Values from experiment

- Mo (polycrystal, 10 kg load, unalloyed arc-cast): Vickers hardness (lab-measured) 180 kgf/mm²